Laboratory data

compound	resistivity (measured) [μΩ cm]
Ce2C3	383
YZn (Pm-3m, β' (ordered beta-brass type), approximate value, 298 K)	30